Laboratory data

[lab-measured] NbSi2 (P6222, at 1549.8 nm, C40, along c): extinction coefficient = 2.6